compound	density (experimental) [g/cm³]
SiO2 (amorphous, film, CVD from SiH4+O2 at 450 C, contains H)	2.1
Na0.935Ca0.045K0.02Al1.045Si2.955O8 (albite, natural)	2.6
C (graphite, hexagonal, theoretical density from lattice)	2.3
ZnTe	5.7
Ca(BrO3)2(H2O) (monoclinic)	3.3
Pb24Sn9Fe4Sb8S56 (potosiite)	6.2
CaHAsO4(H2O) (Pbcn, haidingerite)	3
Cu5FeS4 (bornite, specific gravity)	5.1
LiNbO3 (stoichiometric, 300 K)	4.6
Ga (orthorhombic, 293 K)	5.9
CaNaAlSi2O7 (P-421m, melilite)	2.9
Ca2Fe3(AsO4)3O2(H2O)3 (arseniosiderite, natural mineral, specific gravity)	3.9
Al66Ti25Mn9 (Pm-3m, L1_2)	3.7
Li2C2 (orthorhombic)	1.3
Be3Al2(SiO3)6 (P6/mcc, beryl, natural emerald, Chivor, Colombia)	2.7
PbS (Fm-3m, galena, printed as specific gravity)	7.6
Zr (293 K)	6.5
La2(SO4)3 (given as specific gravity)	3.6
K2AlF5 (Pbcn, K2AlF5-2, orthorhombic Pbcn, X-ray density, 293 K)	3
CdPr2S4 (I-43d, Th3P4 type, calculated from X-ray lattice parameter)	5.4
YB4 (P4/mbm, UB4 type, grown in Al flux)	4.3
La2S3 (cubic Ce2S3 type, X-ray density from lattice constants)	5
Ge2Bi2Te5 (trigonal, calculated from lattice parameters, 87 K)	7.3
Pb4(BO3)2SO4 (monoclinic)	7